- MgSO4 (orthorhombic): melting point (experimental) 1127 °C
- NiO (bunsenite): melting point (experimental) 1985 °C
- RbCl: melting point (experimental) 710 °C
- Sn: melting point (experimental) 232.06 °C
- CuCl (P63mc, wurtzite): melting point (experimental) 422 °C
- CaC2: melting point (experimental) 2160 °C
- YAlO3 (Pnma, orthorhombic perovskite): melting point (experimental) 1917 °C
- Yb: melting point (experimental) 815 °C
- Cu2CoSnS4: melting point (experimental) 909 °C
- Lu2O3: melting point (experimental) 2450 °C
- NiSi (orthorhombic): melting point (experimental) 992 °C
- Sn3Ni3Te5 (incongruent): melting point (experimental) 727 °C
- K0.54Sn3.54Bi11.46Se21: melting point (experimental) 673 °C
- K3NdCl6: melting point (experimental) 696 °C
- Fe2Sc (Laves phase, congruent, approximate): melting point (experimental) 1600 °C
- Ba2Ge (incongruent): melting point (experimental) 940 °C